KAlSi3O8 (microcline and orthoclase) | experimental | density 2.6 g/cm³
Mg2MnO2(BO3) (Pbam, fredrikssonite, calculated from X-ray cell) | experimental | density 3.8 g/cm³
ZnS (Ag-doped, specific gravity) | experimental | density 4.09 g/cm³
Hg (body-centred tetragonal, phase obtained after pressure, 77 K) | experimental | density 14.77 g/cm³